Experimental results

By experiment, one obtains for CdTe (independent of carrier concentration) an electron mass of 0.11 m_e.